## Co2CrGa (Fm-3m, L2_1 Heusler)
Lab-measured results
saturation moment per atom: 0.75 μB

## CrO2 (P42/mnm, rutile)
Lab-measured results
saturation moment per atom: 0.69 μB

## ErFe4B (amorphous, amorphous ribbon)
Lab-measured results
saturation moment per atom: 0.82 μB

## Co2MnGe (low temperature compared to Tc)
Lab-measured results
saturation moment per atom: 1.3 μB